Reported measurements

Researchers measured Si (singly positive vacancy component, for Al) and found that its diffusion prefactor D0 is 2480 cm²/s.
Researchers measured Nb (interdiffusion, from smoothed plot against composition, for Ti, 1273 to 1863 K) and found that its diffusion prefactor D0 is 0.0025 cm²/s.
Researchers measured Si (enhanced effective diffusion, high P concentration, 37.5 wt% P2O5 spin-on source, for P, 1273 to 1473 K) and found that its diffusion prefactor D0 is 78 cm²/s.
Researchers measured Si0.95Ge0.05 (for Ge, 1153 to 1523 K) and found that its diffusion prefactor D0 is 915 cm²/s.